Experimental results

B2O3 (amorphous, 298 K) by measurement -> standard entropy 77.82 J/(mol K)
Bi (R-3m, As type, 298 K) by measurement -> standard entropy 56.69 J/(mol K)
ZnCl2 (298 K) by measurement -> standard entropy 108.4 J/(mol K)
CaSO4 (298 K) by measurement -> standard entropy 108.4 J/(mol K)